The bandgap of CdAlInS4 is about 3.2 eV. Another example is CeFe2Al10, with a bandgap of about 0.06 eV. Ce3Al is metallic, so its bandgap is 0 eV. What is the bandgap of cobalt aluminide (CoAl)? It has none, as it is a metal.